Q: What linear thermal expansion coefficient has been measured for CaF2 (fluorite, 94.4 K)?
A: 7.2 10⁻⁶/K.

Task: give the experimental result for Ni (film, electrodeposited, sulfamate bath, 293 to 1273 K).
Answer: linear thermal expansion coefficient 17 10⁻⁶/K

Q: What linear thermal expansion coefficient has been measured for SiO2 (crystalline SiO2, along c, 673 K)?
A: 15 10⁻⁶/K.

Task: give the experimental result for Fe (4 K).
Answer: linear thermal expansion coefficient 0.014 10⁻⁶/K

Task: give the experimental result for LiBr (273 to 350 K).
Answer: linear thermal expansion coefficient 47 10⁻⁶/K

Q: What linear thermal expansion coefficient has been measured for Li (100 K)?
A: 21 10⁻⁶/K.

Q: What linear thermal expansion coefficient has been measured for Cr2Mo3O12 (P21/c, monoclinic, average linear, 298 to 723 K)?
A: 9.8 10⁻⁶/K.

Task: give the experimental result for Cr3C2.
Answer: linear thermal expansion coefficient 10 10⁻⁶/K

Task: give the experimental result for Si3N4 (ceramic, β).
Answer: linear thermal expansion coefficient 2.8 10⁻⁶/K

Q: What linear thermal expansion coefficient has been measured for SiO2 (amorphous, fused silica, 293 to 1273 K)?
A: 0.48 10⁻⁶/K.

Q: What linear thermal expansion coefficient has been measured for TaBe12 (mean, 80-1200 F, 300 to 922 K)?
A: 12 10⁻⁶/K.

Task: give the experimental result for ZrSi2 (approximate value, 473 to 1273 K).
Answer: linear thermal expansion coefficient 8.3 10⁻⁶/K

Task: give the experimental result for LaFe10.944Mn0.456Al1.6 (Fm-3c, polycrystal, NaZn13 type, 50 to 175 K).
Answer: linear thermal expansion coefficient -11 10⁻⁶/K

Q: What linear thermal expansion coefficient has been measured for Pd3Yb (400 K)?
A: 12 10⁻⁶/K.

Q: What linear thermal expansion coefficient has been measured for Ti3SiC2?
A: 9.3 10⁻⁶/K.

Q: What linear thermal expansion coefficient has been measured for BaCe0.8Y0.2O3 (hydrated, O3-delta)?
A: 11 10⁻⁶/K.